Values from experiment

Experiments find that Si (300 K) has an electron affinity of 4 eV.
Experiment gives Ar (solid, 6 K) an electron affinity of -0.3 eV.
Experiments find that CuInSe2 (I-42d, chalcopyrite, 300 K) has an electron affinity of 4.6 eV.